Mg2SiO4 (Pnma, olivine, isothermal, Hill average from single-crystal constants, 298 K) | experimental | bulk modulus 128 GPa
UN | experimental | bulk modulus 200 GPa